Laboratory data

Measurements on H2KFe(PO4)2 (at 589 nm, middle principal value) yield a refractive index of 1.7. By experiment, one obtains for UO2(NO3)2(H2O)3 (at 589 nm, greatest principal value) a refractive index of 1.6.